Measured properties

- Cr (film, thin film, not bulk): superconducting temperature (lab-measured) 3 K
- TlBa2Ca3Cu4O11 (nominal ideal oxygen content): superconducting temperature (lab-measured) 122 K
- ZrN (cubic): superconducting temperature (lab-measured) 10 K
- V3Ga (Pm-3n, Cr3Si type): superconducting temperature (lab-measured) 14 K
- Nb (bcc): superconducting temperature (lab-measured) 9.1 K
- SiV2.7Ru0.3 (Pm-3n, A15): superconducting temperature (lab-measured) 2.9 K
- Ta: superconducting temperature (lab-measured) 4.5 K
- Tc0.6Mo0.4 (Pm-3n, A15): superconducting temperature (lab-measured) 13 K